Li₂In₂SiSe₆
Band gap: 2.54 eV

HgIn₂Te₄
Band gap: 0.86 eV